Measured properties

composition & method & unit cell \\
\hline
Tm(Fe0.78Mo0.22)12 (I4/mmm, ThMn12 type) & experiment & a = 8.53 Å, c = 4.79 Å \\
CaTiO3 (perovskite, idealised cubic cell, true symmetry lower) & experiment & a = 3.81 Å \\
La0.9Ce0.1Fe12B6 (R-3m, SrNi12B6 type, 298 K) & experiment & a = 9.63 Å, c = 7.61 Å \\
ZrGeO4 (I41/a, scheelite) & experiment & a = 4.87 Å, c = 10.57 Å \\
NaCl (Fm-3m, rock-salt, extrapolated to 0 K, 0 K) & experiment & a = 5.58 Å \\
Ca11Si4O18F2 (triclinic, true triclinic cell) & experiment & a = 23.84 Å, b = 7.11 Å, c = 16.75 Å \\
HgBa2CuO4 (P4/mmm) & experiment & a = 3.88 Å, c = 9.48 Å \\
In2Se3 (α (hexagonal)) & experiment & a = 4.03 Å, c = 19.23 Å \\